[measured] CeB6 (Pm-3m, CaB6 type): resistivity = 29.4 μΩ cm
[measured] Bi (conductivity, pure, 292 K): resistivity = 113 μΩ cm
[measured] WSi2 (film, sintered at 1000 °C): resistivity = 70 μΩ cm
[measured] Pb (273 K): resistivity = 20.3 μΩ cm
[measured] Ti (commercial purity): resistivity = 47 μΩ cm
[measured] Ta (Im-3m, body-centered cubic, 293 K): resistivity = 13.5 μΩ cm
[measured] W (film, thick film, typically over 1 um): resistivity = 5.3 μΩ cm
[measured] U: resistivity = 25 μΩ cm
[measured] Mg3Bi2 (printed as conductivity, nominal 40.0 at% Bi, 823 K): resistivity = 685 μΩ cm
[measured] Fe (273 K): resistivity = 9.09 μΩ cm
[measured] Ca (electrical conductivity, 298 K): resistivity = 3.16 μΩ cm
[measured] Cu (polycrystal, 99.9% Cu, electrical grade, 293 K): resistivity = 1.78 μΩ cm
[measured] Cr (wrought metal, 293 K): resistivity = 12.9 μΩ cm
[measured] Cu0.715Pd0.285 (400 K): resistivity = 22.69 μΩ cm
[measured] MoB2 (hexagonal): resistivity = 30 μΩ cm
[measured] Zr (1000 K): resistivity = 129 μΩ cm
[measured] Ni (film, electrodeposited, same after heating at 800 C): resistivity = 8 μΩ cm
[measured] Pt (773 K): resistivity = 27.9 μΩ cm
[measured] Ho (hexagonal close packed, 298 K): resistivity = 87 μΩ cm
[measured] Mo (2800 K): resistivity = 80.5 μΩ cm
[measured] Cu0.99Al0.01 (1 at.% impurity dissolved in Cu): resistivity = 2.7 μΩ cm
[measured] Nb (293 K): resistivity = 14.6 μΩ cm
[measured] Cu0.977Al0.023 (polycrystal, 350 K): resistivity = 5 μΩ cm
[measured] Bi2Sr2CaCu2O8 (Tc about 93 K, in the basal plane, 125 K): resistivity = 103 μΩ cm
[measured] YBa2Cu3O7 (film, at 48 GHz, oxygen 7-δ, near optimal doping, in the basal plane, 100 K): resistivity = 130 μΩ cm
[measured] Sb (293 K): resistivity = 42.7 μΩ cm
[measured] Re (P63/mmc, A3, 293 K): resistivity = 19.2 μΩ cm
[measured] Os (273 K): resistivity = 8.2 μΩ cm
[measured] Os (polycrystal, 800 K): resistivity = 30.2 μΩ cm
[measured] Pt0.909Rh0.091: resistivity = 18.2 μΩ cm
[measured] Ni (printed as conductivity): resistivity = 7.69 μΩ cm
[measured] Au0.911Pd0.089 (polycrystal, 273 K): resistivity = 5.21 μΩ cm